Reported measurements

By experiment, one obtains for CeGa2 (hexagonal, ferromagnetic below 8.2 K) a Néel temperature of 11.4 K.

Measurements on DyMo6S8 (Chevrel phase) yield a Néel temperature of 0.4 K.